Experiment gives ZnAl2O4 (spinel, listed for 800 °C) a linear thermal expansion coefficient of 8.7 10⁻⁶/K. Experiment gives Sb (in the basal plane, 300 K) a linear thermal expansion coefficient of 8.3 10⁻⁶/K. Experiments find that CoSi2 has a linear thermal expansion coefficient of 10 10⁻⁶/K. Experiments find that Al2O3 (sapphire, 303 to 773 K) has a linear thermal expansion coefficient of 6.8 10⁻⁶/K. Experiment gives C (Fd-3m, film, diamond, nanocrystalline CVD diamond) a linear thermal expansion coefficient of 1 10⁻⁶/K. Experiments find that ZnSe (polycrystal, chemical vapour deposited) has a linear thermal expansion coefficient of 8.5 10⁻⁶/K. Experiment gives Cr (293 to 773 K) a linear thermal expansion coefficient of 8.7 10⁻⁶/K. Experiment gives Mn (α, 373 K) a linear thermal expansion coefficient of 25 10⁻⁶/K. Experiment gives Sn (I41/amd, β, along a) a linear thermal expansion coefficient of 16 10⁻⁶/K. Experiment gives Al (4 K) a linear thermal expansion coefficient of 0.0054 10⁻⁶/K. Experiments find that Al2O3 (ceramic, 99.5% pure substrate, 298 to 573 K) has a linear thermal expansion coefficient of 6.6 10⁻⁶/K. Experiments find that Mg (P63/mmc, hcp, in the basal plane, 296.5 to 373 K) has a linear thermal expansion coefficient of 24 10⁻⁶/K. Experiment gives Sn (Fd-3m, α, 293 K) a linear thermal expansion coefficient of 4.7 10⁻⁶/K. Experiment gives Ca5(PO4)3F (fluorapatite, melt-grown, 5 wt% CaF2 deficient, in the basal plane) a linear thermal expansion coefficient of 8.5 10⁻⁶/K. Experiments find that AlN (ceramic, hot-pressed, 298 to 873 K) has a linear thermal expansion coefficient of 4.8 10⁻⁶/K. Experiments find that Cu (cubic, 298 K) has a linear thermal expansion coefficient of 17 10⁻⁶/K. Experiment gives CaF2 (fluorite, 298 to 623 K) a linear thermal expansion coefficient of 22 10⁻⁶/K. Experiments find that Al (298 to 573 K) has a linear thermal expansion coefficient of 25 10⁻⁶/K. Experiments find that MgMnSiO4 (olivine, along b, 293 to 1273 K) has a linear thermal expansion coefficient of 12 10⁻⁶/K. Experiment gives CoAl2O4 (spinel, mean value) a linear thermal expansion coefficient of 8.7 10⁻⁶/K. Experiment gives Ir (273 to 373 K) a linear thermal expansion coefficient of 7 10⁻⁶/K. Experiment gives SiO2 (amorphous, type II silica glass, 273 to 873 K) a linear thermal expansion coefficient of 0.53 10⁻⁶/K. Experiments find that Al2O3 (R-3c, sapphire) has a linear thermal expansion coefficient of 6.2 10⁻⁶/K. Experiments find that Al2O3 (polycrystal, 273 to 1700 K) has a linear thermal expansion coefficient of 8.4 10⁻⁶/K.